Values from experiment

## TaB2 (P6/mmm)
Lab-measured results
linear thermal expansion coefficient: 8.2 10⁻⁶/K

## SiO2 (amorphous, film, thermal oxide)
Lab-measured results
linear thermal expansion coefficient: 0.8 10⁻⁶/K

## GdBaCo2O5 (double perovskite, oxygen content 5+delta)
Lab-measured results
linear thermal expansion coefficient: 20.1 10⁻⁶/K

## La2Ce2O7 (Fm-3m, fluorite, 1473 K)
Lab-measured results
linear thermal expansion coefficient: 11.8 10⁻⁶/K